Experimental results

Experiments find that Ni (293.15 K) has a density of 8.912 g/cm³.
Experiments find that Cu2CdGeS4 (orthorhombic, calculated from X-ray cell) has a density of 4.6 g/cm³.
Experiment gives UO2(IO3)2(H2O) (α, 291 K) a density of 5.22 g/cm³.
Experiments find that SrS has a density of 3.67 g/cm³.
Experiment gives Pb2Cu(AsO4)(MoO4)(OH) (P21/c, molybdofornacite, calculated from X-ray cell) a density of 6.57 g/cm³.
Experiment gives PbF2 (cubic) a density of 7.75 g/cm³.
Experiment gives VO2 (VO2(B)) a density of 4.05 g/cm³.
Experiment gives (NPCl2)4 (P42/n) a density of 2.2 g/cm³.
Experiments find that Ti0.8619Cr0.1381 (β, brine quenched) has a density of 4.834 g/cm³.
Experiments find that Mg3Si4O10(OH)2 (P-1, talc, specific gravity) has a density of 2.8 g/cm³.
Experiments find that K2SO4 (arcanite, 298 K) has a density of 2.66 g/cm³.
Experiment gives CaF2 (cubic, 140 K) a density of 3.2042 g/cm³.